Measured properties

compound, source, refractive index
"CaAl2Si2O8(H2O)4.5 (at 589 nm, gismondine, greatest principal value)", measured, 1.543
GaAs (at 895 nm), measured, 3.603
"NaOH (at 589 nm, orthorhombic, least principal value)", measured, 1.457
"SrAl12O19 (at 589 nm, along c)", measured, 1.694
"Si (at 1550 nm, 298 K)", measured, 3.5
"Al2(SO4)(OH)4(H2O)7 (at 589 nm, aluminite, Newhaven specimen, greatest principal value)", measured, 1.47
CsBr (at 540 nm), measured, 1.69
"CaMgAl(PO4)2(OH)(H2O)4 (Pcca, at 589 nm, overite, middle principal value)", measured, 1.574
"InAs (at 180 nm, 300 K)", measured, 1.332
AgBr (at 700 nm), measured, 2.23
"Al2O3 (polycrystal, heat-treated)", measured, 1.71
"Pt (at 441 nm, electrolytic)", measured, 1.84
"NaAlSi3O8 (at 589 nm, albite, single listed index)", measured, 1.53
KBr (at 3400 nm), measured, 1.536
"Ca4Mg(AsB6O11(OH)6)2(H2O)14 (P21/c, at 589 nm, teruggite, greatest principal value)", measured, 1.551
"ZnMnFe2Fe(OH)2(H2O)7(PO4)3(H2O)2 (at 589 nm, schoonerite, least principal value)", measured, 1.618